Laboratory data

Fe2TiO5 (at 589 nm, pseudobrookite, least principal value) | measured | refractive index 2.38
Nd2O3 (film, at 550 nm, evaporated film) | measured | refractive index 2.05
KH2PO4 (at 633 nm, along c) | measured | refractive index 1.4669
Mg3B2O6 (at 589 nm, middle principal value, 298 K) | measured | refractive index 1.6537
NaAlSiO4 (at 589 nm, nepheline (hexagonal), in the basal plane) | measured | refractive index 1.532
SiO2 (powder, mean index of pigment) | measured | refractive index 1.55
Ca6(Al12Si18O60)(H2O)36 (at 589 nm, cowlesite, natural, Kuniga, Japan, greatest principal value) | measured | refractive index 1.509
Al2SiO5 (at 589 nm, andalusite, gem material, Brazil and Ceylon, least principal value) | measured | refractive index 1.633
ZnO (greatest principal value) | measured | refractive index 2.03
SiO2 (quartz, visible light, in the basal plane) | measured | refractive index 1.548
PdCl2 (at 589 nm, monoclinic (?), middle principal value) | measured | refractive index 2.04
Ca2CuB2(OH)12 (at 589 nm, greatest principal value) | measured | refractive index 1.615
CdSe (at 1600 nm, along c, 298 K) | measured | refractive index 2.5008
Fe2(SO4)3(H2O)6 (at 589 nm, middle principal value) | measured | refractive index 1.635
TeO2 | measured | refractive index 2.27
GaSb (F-43m, zinc blende) | measured | refractive index 3.71
SiO2 (amorphous, at 650 nm, 293 K) | measured | refractive index 1.46
GaAs (infrared) | measured | refractive index 3.58
Zn3(AsO4)2(H2O)2 (at 589 nm, warikahnite, greatest principal value) | measured | refractive index 1.768
PbFe2(AsO4)2(OH)2 (Cccm, at 589 nm, carminite, middle principal value) | measured | refractive index 2.07
SiO2 (amorphous, film, at 546 nm, electron-gun evaporated, densified in N2 at 983 C) | measured | refractive index 1.462
ZnTe (at 570 nm, cubic (-43m)) | measured | refractive index 3.1
CaSi2Al2O8(H2O)4 (at 589 nm, gismondite, least principal value) | measured | refractive index 1.5308
Pt(NH3)2(NO2)2Cl2 (isomer with NH3 trans to NH3, middle principal value) | measured | refractive index 1.822
HgS (at 589 nm, cinnabar, along c, 293 K) | measured | refractive index 3.201
HMgPO4(H2O)3 (at 589 nm, greatest principal value) | measured | refractive index 1.533
Ca11(SiO4)4O2S (I-4m2, at 589 nm, jasmundite, in the basal plane) | measured | refractive index 1.715
Cu (at 258.3 nm) | measured | refractive index 1.53
PbFe6(SO4)4(OH)12 (R-3m, at 589 nm, plumbojarosite, in the basal plane) | measured | refractive index 1.875
NaBePO4 (at 589 nm, middle principal value) | measured | refractive index 1.558
Fe2TiO5 (at 671 nm, pseudobrookite, least principal value) | measured | refractive index 2.38
Al4(PO4)3(OH)3 (C2/c, at 589 nm, trolleite, least principal value) | measured | refractive index 1.619